Experimental results

- LiBH4 (approximate): melting point (experimental) 275 °C
- PSBr3: melting point (experimental) 38 °C
- Al (Fm-3m, fcc): melting point (experimental) 661 °C
- Cl2O7 (solid): melting point (experimental) -90 °C
- Hg3Te2Cl2 (congruent): melting point (experimental) 630 °C
- ZrN (Fm-3m, NaCl type): melting point (experimental) 2950 °C
- Ta2O5 (orthorhombic): melting point (experimental) 1870 °C
- CsF(HF)2: melting point (experimental) 50.2 °C
- CaAl2Si2O8 (anorthite): melting point (experimental) 1553 °C
- Na2P2O7(H2O)10: melting point (experimental) 70 °C
- MoB (β, orthorhombic): melting point (experimental) 2600 °C
- LuBr3: melting point (experimental) 1045 °C